Q: What resistivity has been measured for Fe0.592Ni0.408 (300 K)?
A: 58.2 μΩ cm.

Task: give the experimental result for TaB (rhombic).
Answer: resistivity 100 μΩ cm

Q: What resistivity has been measured for W (500 K)?
A: 10.3 μΩ cm.

Q: What resistivity has been measured for Cu (monofilament wire)?
A: 1.71 μΩ cm.

Q: What resistivity has been measured for Pt0.826Rh0.174 (10 wt% Rh alloy, 293 K)?
A: 19 μΩ cm.

Task: give the experimental result for NbN0.80 (298 K).
Answer: resistivity 48.2 μΩ cm

Q: What resistivity has been measured for Mg (conductivity, free of zinc, 195 K)?
A: 2.97 μΩ cm.

Q: What resistivity has been measured for W (aged filament, 2000 K)?
A: 55.71 μΩ cm.